composition, source, standard entropy [J/(mol K)]
Hg2SO4 (monoclinic), experimental, 201
"Ag2SeO4 (powder, derived from Gibbs energy and enthalpy of formation, 298.15 K)", experimental, 227.7
"Se (gray, 298 K)", experimental, 42.4
CrBr3 (trigonal), experimental, 160